Reported measurements

In the laboratory, Tl2O shows a density of 10 g/cm³.
In the laboratory, Pb2Nb2Se4O15 (monoclinic, calculated from X-ray cell) shows a density of 5.4 g/cm³.
According to lab measurements, NiS (R3m, millerite, specific gravity of mineral) has a density of 5.5 g/cm³.
According to lab measurements, ZrSiO4 (I41/amd, zircon, calculated from unit cell) has a density of 4.7 g/cm³.
According to lab measurements, Cs2HgSn3Se8 (orthorhombic, calculated from X-ray cell) has a density of 5.2 g/cm³.
According to lab measurements, SiO2 (beta quartz) has a density of 2.5 g/cm³.
In the laboratory, Y2.2Ca0.8Fe4.2Zr0.8O12 (ceramic, garnet, low-porosity sintered material) shows a density of 4.9 g/cm³.
According to lab measurements, PrRu2Zn20 (Fd-3m, CeCr2Al20 type, 298 K) has a density of 7.4 g/cm³.